Reported measurements

formula & method & density [kg/m³] \\
\hline
Nb (2000 K) & experiment & 8200 \\
CoO (Fm-3m, cubic, 298 K) & experiment & 6470 \\
Co & experiment & 8913 \\
HfO2 (P21/c, monoclinic) & experiment & 10050 \\
Ca2Al2O5(H2O)5 (R-3c, AFm) & experiment & 2042 \\
CrCl2 (298 K) & experiment & 2878 \\
Ti (>99% pure) & experiment & 4510 \\
Si (293 K) & experiment & 2323 \\
Co (293 K) & experiment & 8900 \\
Lu (hcp) & experiment & 9800 \\
MoSi2 (294 K) & experiment & 6310 \\
SiO2 (amorphous, fused silica) & experiment & 2200 \\
Dy (polycrystal, 100 K) & experiment & 8579 \\
Mg (600 K) & experiment & 1700 \\
MgSiO3 (Pnma, perovskite, high-pressure phase, value at zero pressure, 290 K) & experiment & 4107 \\
VF3 (rhombohedral) & experiment & 3360 \\
Mg2Al4Si5O18 (α-cordierite) & experiment & 2530 \\
MgSiN2 (ceramic, 300 K) & experiment & 3140 \\
NbB (Cmcm, δ, CrB type) & experiment & 7570 \\
ZrW2O8 (cubic) & experiment & 5210 \\
Ta (293 K) & experiment & 16654 \\
GaPO4 & experiment & 3570 \\
As2S3 & experiment & 3490 \\
PbMg0.24Nb0.48Ti0.28O3 & experiment & 8095 \\